V2O5 (298 K) by measurement -> heat capacity 127.63 J/(mol K)